Measured properties

[lab-measured] Ca0.97Yb0.03F2.03 (3% Yb-doped CaF2, approximate, 77 K): thermal conductivity = 3 W/(m K)
[lab-measured] Zr0.972Nb0.028B2 (ceramic, hot-pressed, fully dense, 0.5 wt% C sintering aid, 473 K): thermal conductivity = 76 W/(m K)
[lab-measured] CaF2 (undoped, 298 K): thermal conductivity = 9.7 W/(m K)
[lab-measured] KH2PO4 (tetragonal, 300 K): thermal conductivity = 2.1 W/(m K)
[lab-measured] GaP (cubic, 250 K): thermal conductivity = 120 W/(m K)
[lab-measured] SiC (ceramic, pressureless sintered): thermal conductivity = 46 W/(m K)
[lab-measured] Mo (173 K): thermal conductivity = 138.4 W/(m K)
[lab-measured] SiO2 (α-quartz, in the basal plane, 323 K): thermal conductivity = 6.23 W/(m K)
[lab-measured] Al (listed as maximum value): thermal conductivity = 226 W/(m K)
[lab-measured] Pt (highest-purity specimen, 300 K): thermal conductivity = 73 W/(m K)
[lab-measured] Se (along c, 100 K): thermal conductivity = 8 W/(m K)
[lab-measured] Al2O3 (ceramic, 99.7 wt% commercial sintered alumina, specific density above 3.7, 373 K): thermal conductivity = 25 W/(m K)
[lab-measured] Pt (fcc): thermal conductivity = 73.6 W/(m K)
[lab-measured] Nb (673 K): thermal conductivity = 60.7 W/(m K)
[lab-measured] Bi2Te2.7Se0.3 (n-type thermoelectric leg, 298 K): thermal conductivity = 1.88 W/(m K)
[lab-measured] Fe (500 K): thermal conductivity = 61.5 W/(m K)
[lab-measured] Au (293 K): thermal conductivity = 319 W/(m K)
[lab-measured] EuB6 (293 K): thermal conductivity = 23 W/(m K)
[lab-measured] Fe (273 to 373 K): thermal conductivity = 71 W/(m K)
[lab-measured] Cu (fcc, 99.995% pure, 323 K): thermal conductivity = 397 W/(m K)
[lab-measured] Fe (173 K): thermal conductivity = 96.7 W/(m K)
[lab-measured] MgAl2O4 (ceramic, dense, fine-grained, typical value, 1273 K): thermal conductivity = 6 W/(m K)
[lab-measured] Bi2Te3 (bulk reference, approximate value, in the basal plane, 298 K): thermal conductivity = 1.7 W/(m K)
[lab-measured] Ni0.889Cr0.111 (90 wt% Ni, 10 wt% Cr, 293 K): thermal conductivity = 17.4 W/(m K)